Laboratory data

SiC ((0001) face, 4H, ideality factor 1.6, with Ni) by measurement -> Schottky barrier for electrons 1.2 eV
Si (n-type, with CoSi) by measurement -> Schottky barrier for electrons 0.68 eV
Ge (with Ag) by measurement -> Schottky barrier for electrons 0.47 eV
SiC (F-43m, 3C, n-type, as-deposited contact, with Pd) by measurement -> Schottky barrier for electrons 0.95 eV
GaAs ((100) face, n-type, with Ti) by measurement -> Schottky barrier for electrons 0.83 eV
SiO2 (amorphous, film, photoelectric threshold, metal into oxide, with Pt, 300 K) by measurement -> Schottky barrier for electrons 4.3 eV
SrBi2Ta2O9 (film, PECVD film on Pt/Ti/SiO2/Si, bismuth titanate layer at interface, with Pt) by measurement -> Schottky barrier for electrons 1.2 eV
GaN (chemically cleaned, air-exposed surface, with Re) by measurement -> Schottky barrier for electrons 1.1 eV
GaAs (n-type, vacuum-cleaved surface, with Au, 300 K) by measurement -> Schottky barrier for electrons 0.95 eV
Si (n-type, amorphous alloy contact, annealed, with Mo58Ni42) by measurement -> Schottky barrier for electrons 0.64 eV
Si ((100) face, n-type, with ErSi2) by measurement -> Schottky barrier for electrons 0.39 eV
Si ((111) face, n-type, clean (1x1) unreconstructed interface, effective barrier extrapolated to image-force ideality factor, with Pb) by measurement -> Schottky barrier for electrons 0.72 eV